Reported measurements

composition	Néel temperature (measured) [K]
CoF2 (P42/mnm, rutile)	40
K2FeF5	7.093
SmCoSi2 (Cmcm, CeNiSi2 type)	4
LaVO3 (C-type order, second-order transition)	143
Sm (nine-layer ABCBCACAB stacking, ordering of cubic-site moments, 154Sm isotope)	14
InFe2O4 (polycrystal)	200
Tb0.63Y0.37	176
TlFe3(SO4)2(OH)6 (R-3m, jarosite)	63
PrCu2Si2 (I4/mmm, ThCr2Si2 type)	20.8
LaCu3Cr4O12 (quadruple perovskite, coincides with Cu-Cr charge transfer)	220
K2CoF4 (I4/mmm, K2NiF4 type)	107.8
Fe2.02V0.98Si (lower of two antiferromagnetic transitions (T_N2))	64
Tb2O1.6F0.4Bi (polycrystal, nominal 20% F on O site)	10.3
Mn0.95Fe0.05CO3	35
ZnFe2O4 (Fd-3m, normal spinel, bulk)	10.5
Pu3S4 (I-43d, Th3P4 type)	10